Reported measurements

## Ga2O3 (β, with Au)
Experimental results
Schottky barrier for electrons: 1.98 eV

## Si (graphene contact on flat n-type Si, zero bias, ideality factor 3.9, interfacial insulating layer likely, with C)
Experimental results
Schottky barrier for electrons: 0.52 eV

## GaAs (n-type, with Al)
Experimental results
Schottky barrier for electrons: 0.78 eV

## Si (n-type, cleaved surface, metal deposited in UHV, with Mo)
Experimental results
Schottky barrier for electrons: 0.59 eV